Values from experiment

Cs2CuCl4 (tetragonal, preliminary cell, structure not solved) | lab-measured | unit cell a = 5.259 Å
FeO(OH) (lepidocrocite) | lab-measured | unit cell b = 12.4 Å